| formula | reflectance [%], measured |
|---|---|
| Ge (at 187 nm, etched surface, near-normal incidence, 300 K) | 48.9 |
| Cu | 81 |